Reported measurements

When MgAl2O4 (Fd-3m, spinel, natural, ordered, elastic, 577 K) is measured, the Debye temperature is 850 K. When ZnGeAs2 (chalcopyrite, elastic) is measured, the Debye temperature is 263 K.